Researchers measured Th (fcc, 298 K) and found that its unit cell is a = 5.086 Å.

Researchers measured KInBP2O8(OH) (triclinic) and found that its unit cell is a = 5.264 Å, b = 8.479 Å, c = 8.147 Å.